{"formula": "S4N4Cl2", "source": "lab-measured", "unit cell": "a = 9.077 Å, b = 6.58 Å, c = 13.311 Å"}
{"formula": "(La0.19Sm0.21Dy0.21Er0.20Gd0.19)2O3 (P-3m1, polycrystal, A-type trigonal, 2230 K)", "source": "lab-measured", "unit cell": "a = 3.874 Å, c = 6.175 Å"}
{"formula": "Cd0.175Mn0.825S (Fm-3m, NaCl type, phase-boundary composition at 1000 C)", "source": "lab-measured", "unit cell": "a = 5.26 Å"}
{"formula": "EuMnO3 (orthorhombic)", "source": "lab-measured", "unit cell": "a = 5.338 Å"}
{"formula": "La0.45Pr0.45Sr0.1In0.8Mg0.2O2.85 (powder, orthorhombic GdFeO3 type)", "source": "lab-measured", "unit cell": "a = 5.7 Å, b = 8.21 Å, c = 5.923 Å"}
{"formula": "KAl0.903B0.097Si3O8 (sanidine, bulk synthesis composition)", "source": "lab-measured", "unit cell": "a = 8.6 Å, b = 12.998 Å, c = 7.163 Å"}
{"formula": "Nd2(OH)4SO4(H2O)2 (powder)", "source": "lab-measured", "unit cell": "a = 16.742 Å, b = 3.831 Å, c = 6.337 Å"}
{"formula": "Rb2CrCl4 (K2NiF4 type, pseudo-tetragonal cell)", "source": "lab-measured", "unit cell": "a = 5.095 Å, c = 15.751 Å"}
{"formula": "CuSe (klockmannite, deformed covellite, 298 K)", "source": "lab-measured", "unit cell": "a = 14.206 Å, c = 17.25 Å"}
{"formula": "SrFeAl2Cr9O19 (P63/mmc, powder, magnetoplumbite)", "source": "lab-measured", "unit cell": "a = 5.769 Å, c = 22.484 Å"}
{"formula": "K2UF6 (β2)", "source": "lab-measured", "unit cell": "a = 6.53 Å, c = 4.04 Å"}
{"formula": "Yb2Ba4Cu7O15 (247, O15-delta)", "source": "lab-measured", "unit cell": "a = 3.81 Å, b = 3.86 Å, c = 50.45 Å"}